- PbFe0.5Nb0.5O3 (perovskite): ferroelectric Curie temperature (lab-measured) 387 K
- BaTiO3 (cubic-to-tetragonal transition): ferroelectric Curie temperature (lab-measured) 393 K
- KNO3: ferroelectric Curie temperature (lab-measured) 397 K
- BiFeO3 (rhombohedrally distorted perovskite, approximate): ferroelectric Curie temperature (lab-measured) 1083 K
- (NH4)2BeF4: ferroelectric Curie temperature (lab-measured) 176 K
- PbFe0.5Ta0.5O3 (powder): ferroelectric Curie temperature (lab-measured) 240 K
- Ba0.4Sr0.6Nb2O6: ferroelectric Curie temperature (lab-measured) 348 K
- HoMnO3 (polycrystal, orthorhombic perovskite): ferroelectric Curie temperature (lab-measured) 26 K